Values from experiment

According to lab measurements, NbO1.006 (congruent) has a melting point of 1940 °C.